Values from experiment

| composition | melting point [°C], measured |
|---|---|
| CuInSe2 | 980 |
| Ba2NaNb5O15 (tungsten bronze, approximate value, congruent) | 1450 |
| W | 3420 |
| SiO | 1700 |
| Na2SeO3 (melts with decomposition) | 710 |
| NaCN | 564 |
| NH4NbCl6 (table footnote: melts with decomposition) | 295 |
| AuPb2 (I4/mcm, CuAl2 type, incongruent (peritectic)) | 253 |
| NH3(H2O)2 (solid, incongruent) | -98 |
| BeB12 (δ, hexagonal) | 2300 |
| K2TeI6 (α) | 410 |
| Al2S3 (B4 type) | 1130 |
| La6B2O12 (incongruent) | 1390 |
| Tl4SnS4 (congruent) | 450 |
| Au0.89Sn0.11 (ζ, solidus, maximum for the ζ phase) | 522 |
| PuF3 (hexagonal) | 1420 |
| MnFe2O4 (Fd-3m, spinel) | 1570 |
| LaI2.42 | 750 |
| CaBr2 (orthorhombic) | 742 |
| Al2O3 (whisker) | 2080 |
| SeO2 (above 1 atm sublimation point) | 340 |
| Ni3Se2 (β, incongruent, peritectic) | 800 |
| TiN (fcc metal lattice) | 2950 |
| Pt (Fm-3m, fcc) | 1770 |
| Se (melting after crystallization of amorphous material) | 218 |
| MgO (rock salt) | 2800 |
| Yb | 826 |
| ThO2 | 3350 |
| Pt0.779Rh0.221 | 1860 |
| FeSO4(H2O)7 (copperas, monoclinic) | 64 |
| MgAl2O4 (Fd-3m, spinel) | 2100 |
| LiCl | 600 |